Values from experiment

Measurements on Ti (P63/mmc, hcp, 293 K) yield a Young's modulus of 116 GPa.
Measurements on SiC (F-43m, 3C, along [001]) yield a Young's modulus of 314 GPa.
Measurements on SiC (amorphous, film, glow discharge deposited) yield a Young's modulus of 85 GPa.
By experiment, one obtains for Si (Fd-3m, diamond, isotropic polycrystal average) a Young's modulus of 171.8 GPa.
Measurements on Fe (298 K) yield a Young's modulus of 215 GPa.
By experiment, one obtains for Ta (293 K) a Young's modulus of 186 GPa.
By experiment, one obtains for Cu (polycrystal, random orientation) a Young's modulus of 125.05 GPa.
Measurements on Al2O3 (whisker, along whisker axis) yield a Young's modulus of 430 GPa.